Laboratory data

Bi (rhombohedral, 3 nearest neighbours, for Bi-Bi) | lab-measured | bond length 3.09 Å
InSb (zincblende, for In-Sb, 298 K) | lab-measured | bond length 2.805 Å
Ni (ccp, for Ni-Ni) | lab-measured | bond length 2.49 Å
Sr2GeS4 (P21/m, monoclinic, to S(2), for Ge-S) | lab-measured | bond length 2.21 Å
Nb3Ge (Pm-3n, A-15, for Nb-Ge) | lab-measured | bond length 2.87 Å
Sn (tetrahedral structure, for Sn-Sn) | lab-measured | bond length 2.8 Å
Ti (Im-3m, β, bcc, high-temperature phase, above 882 C, for Ti-Ti) | lab-measured | bond length 2.881 Å
LiI (for Li-I, 298 K) | lab-measured | bond length 3 Å
Sr (hexagonal, to closest atom in basal plane, for Sr-Sr) | lab-measured | bond length 4.32 Å
NaNiHP2O7 (shortest Na-O distance, for Na-O) | lab-measured | bond length 2.315 Å
Na2Co5Mo4Cl4O16 (C2/m, Co(1) site, for Co-Cl) | lab-measured | bond length 2.43 Å
(NH4)2Pt(CN)4(H2O)2 (intrachain Pt-Pt spacing, for Pt-Pt) | lab-measured | bond length 3.26 Å